Experimental results

In the laboratory, RhAsS shows a band gap of 1.2 eV. According to lab measurements, Sb2Te3 (300 K) has a band gap of 0.3 eV.